Au0.744Cu0.256 (fcc, disordered, 300 K) | measured | unit cell a = 3.984 Å
Zr0.99Nd0.0025Ce0.0075SiO3.99875 (I41/amd, ceramic, zircon) | measured | unit cell a = 6.602 Å, c = 5.979 Å